La1.85Sr0.15CuO4 (ceramic, K2NiF4 type, resistive midpoint, oxygen content not fixed) by measurement -> superconducting temperature 39 K
Tl2Mo6Se6 (batch γ; Tc is batch-dependent) by measurement -> superconducting temperature 6.6 K
Cs0.3MoS2 (2H, onset) by measurement -> superconducting temperature 6.3 K
Y0.7Pr0.3Ba2Cu3O7 (oxygen content 7-delta) by measurement -> superconducting temperature 61 K
V3Si (maximum reported value) by measurement -> superconducting temperature 17 K
ScRu4B4 (tI72 (LuRu4B4 type)) by measurement -> superconducting temperature 7.2 K
HgBa2CuO4 (Hg1201, with unspecified excess oxygen delta) by measurement -> superconducting temperature 94 K
DyBa2Cu3O6.82 (orthorhombic, resistive midpoint, as grown in O2) by measurement -> superconducting temperature 93 K